PbZr0.53Ti0.47O3 (amorphous, film, at 50 kHz, sol-gel film, 298 K) was studied experimentally, and its static permittivity equals 35.

As measured, TiO2 (P42/mnm, rutile, mean value over crystal directions) is found to have a static permittivity of 110.

As measured, K0.475Na0.475Sr0.05Nb0.95Ti0.05O3 (ceramic, perovskite, 298 K) is found to have a static permittivity of 950.

Pb(Zr0.52Ti0.48)O3 (ceramic, poled, along poling axis, constant stress (free)) was studied experimentally, and its static permittivity equals 730.

As measured, La0.48Ca0.52Co0.24Ti0.76O3 (ceramic, microwave frequency) is found to have a static permittivity of 45.

ZnO (film, constant stress) was studied experimentally, and its static permittivity equals 8.

Ca2Nb2O7 (monoclinic, constant strain, 11 component) was studied experimentally, and its static permittivity equals 45.

As measured, ZnSe (zincblende) is found to have a static permittivity of 9.1.

As measured, Pb0.98Bi0.02Zr0.49Ti0.49Zn0.01Mn0.01O3 (ceramic, poled, eps33 at constant stress) is found to have a static permittivity of 1000.

GaN (clamped (constant strain), along c) was studied experimentally, and its static permittivity equals 11.2.

As measured, K2Mn2(SO4)3 (P213, langbeinite type, at 10 kHz) is found to have a static permittivity of 8.4.

PbZr0.9Ti0.1O3 (film, epitaxial, sputtered, on Pt on sapphire, along [111]) was studied experimentally, and its static permittivity equals 350.